formula & method & static permittivity \\
\hline
Si (n-type, 298 K) & experiment & 11.7 \\
ZnS (at 10 kHz, 298 K) & experiment & 8.37 \\
KCl (Fm-3m, NaCl structure, 298 K) & experiment & 4.81 \\
Y3Al5O12 (YAG, at 20.2 GHz, 289 K) & experiment & 10.6 \\
Na0.475K0.475Ca0.05Nb0.95Ti0.05O3 (ceramic, at 10 kHz) & experiment & 1316 \\
SrTiO3 (cubic, 298 K) & experiment & 250 \\
TiO2 (P42/mnm, rutile, in the basal plane) & experiment & 87.5 \\
NaNO2 (orthorhombic, clamped, along axis 1) & experiment & 8 \\
C (Fd-3m, diamond, CVD diamond) & experiment & 5.6 \\
Ba0.54Sr0.36La0.1Ti0.95Mg0.05O3 (ceramic, at microwave frequency) & experiment & 338.2 \\
GaN (hexagonal, 298 K) & experiment & 9 \\
SiO2 (amorphous, fused silica, at 1 MHz) & experiment & 3.8 \\
CuBr (F-43m, sphalerite) & experiment & 10 \\
Sb2S3 (in the basal plane, 90 K) & experiment & 22 \\
CaZrO3 (300 K) & experiment & 25 \\
BaTiO3 (film, at 1 GHz, doped with 1 mol% Y, epitaxial on LaAlO3) & experiment & 576 \\